## AgCl (for Ag)
Lab-measured results
interstitial migration energy: 0.15 eV